Reported measurements

composition	diffusion coefficient (experimental) [cm²/s]
Si (for Pt, 1429 K)	1e-06
HgTe (interdiffusion, metal saturated, extrapolated to pure compound, for Se, 723 K)	1e-14
Si (for Cu, 1173 K)	5e-05
Cu0.775Zn0.225 (intrinsic chemical diffusion coefficient at marker plane, 22.5% Zn, for Zn, 1058 K)	5.1e-09
Ge (co-diffusion with P from InGaP layer, enhanced by p-n junction field, for Ga, 908 K)	1.4e-15
Ag (volume self-diffusion at 0.9 of melting point, for Ag, 1111 K)	8.5e-10
Cu0.983In0.017 (intrinsic diffusion coefficient, for In, 1005 K)	1.9e-10
NaCl (for Na, 971.35 K)	1.85e-09
CdTe (interdiffusion, chalcogen saturated, extrapolated to pure compound, for Hg, 723 K)	1e-14
Fe (Im-3m, α (bcc), self-diffusion, for Fe, 1073 K)	3e-12
AgBr (doped with 1 mol% CdBr2, pressed tablets, for Cd, 573 K)	1.24e-08
V (Im-3m, bcc, for H, 773 K)	0.00015
Cu (for Ag, 923 K)	5.5e-12
Fe (Fm-3m, γ (fcc), for Mo, 1373 K)	4e-11
WO3 (crystalline, for H)	2e-11
Pd (palladium hydride, for H, 298 K)	5e-07